Experimental results

| formula | Debye temperature [K], measured |
|---|---|
| Pt (from heat capacity near half the Debye temperature, calorimetric) | 225 |
| GaAs (cubic, 300 K) | 345 |
| FeSi (P213, epsilon, from Mössbauer f-factor, 300-850 K) | 494 |
| Sn (I41/amd, β, from Mössbauer recoilless fraction) | 140 |
| Na (fitted near half the Debye temperature, calorimetric) | 160 |
| Re (P63/mmc, hcp, calorimetric) | 429 |
| CaF2 (Fm-3m, fluorite, calorimetric) | 479 |
| Sn (room temperature fit, calorimetric, 298 K) | 170 |
| Cd3As2 (α) | 258 |
| Ge (Fd-3m, diamond cubic, from elastic data, elastic) | 377 |
| Ga | 317 |
| RbOs2O6 (β-pyrochlore) | 186 |